Values from experiment

composition & method & thermal conductivity [W/(m K)] \\
\hline
Pu (293 K) & experiment & 7.96 \\
Pb (fcc, room temperature or 0-100 C mean) & experiment & 34.7 \\